Experiment gives EuF2 (Fm-3m, fluorite, anion Frenkel pair, from intrinsic and extrinsic slopes, for F) a Frenkel pair formation energy of 1.78 eV. Experiment gives Cu (electron-irradiated, from Stage I recovery and resistivity per pair, for Cu) a Frenkel pair formation energy of 4 eV. Experiment gives CdTe (ZnS type) a Frenkel pair formation energy of 1.04 eV. Experiment gives AgCl (cation Frenkel defect, for Ag) a Frenkel pair formation energy of 1.45 eV.